According to lab measurements, CeZn5 (P6/mmm, CaCu5 type, for Ce) has an effective paramagnetic moment of 2.54 μB.
According to lab measurements, KFeF3 (perovskite, for Fe) has an effective paramagnetic moment of 5.38 μB.
In the laboratory, Ho0.6Gd0.4Al2 (average per rare-earth atom) shows an effective paramagnetic moment of 9.62 μB.
In the laboratory, SmNi2As2 (for Sm) shows an effective paramagnetic moment of 1.5 μB.